Reported measurements

Q: What optical gap has been measured for CdSe (300 K)?
A: 1.73 eV.

Task: give the experimental result for Si0.911H0.089 (amorphous, film, a-Si:H, 8.9 at.% H, approximate value).
Answer: optical gap 1.75 eV

Q: What optical gap has been measured for TiO2 (P42/mnm, film, rutile, PLD film on α-Al2O3 (0001))?
A: 3.03 eV.

Q: What optical gap has been measured for As2Se3 (amorphous, optical absorption and reflectivity)?
A: 1.73 eV.

Q: What optical gap has been measured for Si (amorphous, film, hydrogenated a-Si:H, 298 K)?
A: 1.55 eV.

Task: give the experimental result for CdS (film, chemical bath deposited, before annealing, optical absorption edge).
Answer: optical gap 2.38 eV

Q: What optical gap has been measured for Sb2S0.7Se2.3 (film, 190 nm evaporated film)?
A: 1.29 eV.

Task: give the experimental result for Fe10Ti10O35 (film, Fe-Ti mixed oxide).
Answer: optical gap 2.5 eV

Task: give the experimental result for BaTiO3 (ferroelectric perovskite, light polarised parallel to c, along c, 298 K).
Answer: optical gap 3.38 eV

Q: What optical gap has been measured for GaP (intrinsic absorption edge, 298 K)?
A: 2.24 eV.

Q: What optical gap has been measured for ZnO (film, Eu-doped, as-grown, on quartz, direct, optical absorption, 298 K)?
A: 3.28 eV.

Task: give the experimental result for ZnSnAs2 (I-42d, chalcopyrite, p-type).
Answer: optical gap 0.65 eV

Q: What optical gap has been measured for CdO (film, 3.5e+20 carriers per cm³, spray pyrolysis, 30 mL solution, Tauc plot)?
A: 2.12 eV.

Q: What optical gap has been measured for ZnO (P63mc, film, wurtzite, transmittance, 298 K)?
A: 3.28 eV.

Task: give the experimental result for Zn0.92Co0.08O (film, 90 nm thick film, Tauc plot).
Answer: optical gap 3.32 eV

Q: What optical gap has been measured for PbS (approximate; linear fit extrapolated to 0 K, optical absorption, 0 K)?
A: 0.3 eV.